Values from experiment

[measured] Mg2Si2O6 (clinoenstatite, 298 K): formation enthalpy = -3094.2 kJ/mol
[measured] TiC (Fm-3m, B1, 298 K): formation enthalpy = -183.5 kJ/mol
[measured] MgMoO4 (monoclinic, 298 K): formation enthalpy = -1400.4 kJ/mol
[measured] SrCO3 (298 K): formation enthalpy = -1218 kJ/mol
[measured] LiI (298.15 K): formation enthalpy = -270.41 kJ/mol
[measured] Sm2O3 (cubic C-type, 298.15 K): formation enthalpy = -1827.4 kJ/mol
[measured] MgBr2 (298 K): formation enthalpy = -524.5 kJ/mol
[measured] K2SeO3 (298 K): formation enthalpy = -979.5 kJ/mol
[measured] Ti3O5 (alpha): formation enthalpy = -2459.4 kJ/mol
[measured] ZnS (298 K): formation enthalpy = -205.6 kJ/mol
[measured] CaAl2Si4O12(H2O)4 (laumontite, 298 K): formation enthalpy = -7233.6 kJ/mol
[measured] SbF3: formation enthalpy = -907 kJ/mol
[measured] K2Si2O5 (298 K): formation enthalpy = -2508.7 kJ/mol
[measured] SrF2 (298 K): formation enthalpy = -1215 kJ/mol
[measured] Ca(NH2)2: formation enthalpy = -383.4 kJ/mol
[measured] K2SiO3 (298.15 K): formation enthalpy = -1548.1 kJ/mol
[measured] CsHS: formation enthalpy = -263.2 kJ/mol
[measured] AlOOH (diaspore, 298.15 K): formation enthalpy = -999.4 kJ/mol
[measured] MgO (298 K): formation enthalpy = -600 kJ/mol
[measured] CaH2 (distorted PbCl2 type, 298 K): formation enthalpy = -174.5 kJ/mol
[measured] Li2O2: formation enthalpy = -640 kJ/mol
[measured] Ag2Te: formation enthalpy = -37.24 kJ/mol
[measured] MgI2 (298.15 K): formation enthalpy = -366.94 kJ/mol
[measured] CaTl: formation enthalpy = -163.2 kJ/mol
[measured] PH4Br (298 K): formation enthalpy = -127.5 kJ/mol
[measured] KAlSi2O6 (leucite): formation enthalpy = -2938 kJ/mol
[measured] CuCl2 (α, 298.15 K): formation enthalpy = -217.99 kJ/mol
[measured] GdS (298 K): formation enthalpy = -440 kJ/mol
[measured] WI2 (298 K): formation enthalpy = -4.18 kJ/mol
[measured] ZnS (wurtzite, 298.15 K): formation enthalpy = -194.57 kJ/mol
[measured] BaO (298 K): formation enthalpy = -558.2 kJ/mol
[measured] HBO2 (I, 298 K): formation enthalpy = -805.79 kJ/mol